Measured properties

According to lab measurements, CuGaSe2 (with CdS) has a size of the valence band offset of 0.9 eV.
In the laboratory, GaAs (film, (001) face, GaAs-AlAs(001) growth sequence, no interlayer, with AlAs, GaAs's edge is higher) shows a size of the valence band offset of 0.46 eV.
According to lab measurements, AlN (with InN, along [0001]) has a size of the valence band offset of 1.3 eV.
In the laboratory, AlSb (with InAs, AlSb's edge is higher, 300 K) shows a size of the valence band offset of 0.11 eV.